Laboratory data

Experiments find that CaYAlO4 (Yb-doped, along c) has a thermal conductivity of 3.2 W/(m K). Experiment gives W (1600 K) a thermal conductivity of 109 W/(m K). Experiments find that Si has a thermal conductivity of 135 W/(m K). Experiments find that SiC (polycrystal, β, cubic, CVD, peak value, 173 K) has a thermal conductivity of 485 W/(m K).